Reported measurements

Q: What bond length has been measured for Sm (rhombohedral, for Sm-Sm, 298 K)?
A: 3.59 Å.

Task: give the experimental result for KBi2 (Fd-3m, MgCu2 type, for K-Bi).
Answer: bond length 3.94 Å

Q: What bond length has been measured for Y3Fe5O12 (Ia-3d, garnet, dodecahedral c site, shorter of two distances, for Y-O)?
A: 2.37 Å.

Q: What bond length has been measured for Bi4PbTe7 (P-3m1, film, GeSb4Te7 type, for Pb-Te)?
A: 3.2 Å.

Task: give the experimental result for NbS2Cl2 (C2/m, NbS2Cl2 type, monoclinic, shorter of two distances, for Nb-Cl).
Answer: bond length 2.6 Å

Q: What bond length has been measured for Ca6.4(H0.6Si2O7)2(OH)2 (killalaite, average over silicate tetrahedra, for Si-O)?
A: 1.623 Å.

Q: What bond length has been measured for TiO2 (P42/mnm, tetragonal, for Ti-O)?
A: 1.97 Å.

Q: What bond length has been measured for Rh20Si13 (hP33, octahedral half-occupied Si(3) site, for Rh-Si)?
A: 2.38 Å.

Task: give the experimental result for Ba2FeMoO6 (I4/mmm, tetragonal double perovskite, equatorial O2, x4, for Fe-O, 290 K).
Answer: bond length 2.073 Å

Q: What bond length has been measured for YB4 (P4/mbm, UB4 type, B(2)-B(3), pair to octahedron, for B-B)?
A: 1.721 Å.

Task: give the experimental result for YBa2Cu4O8 (Cmmm, Y-124, Cu1-O1 bond, for Cu-O).
Answer: bond length 1.83 Å

Task: give the experimental result for AlPO4 (P3121 or P3221, for Al-O).
Answer: bond length 1.7 Å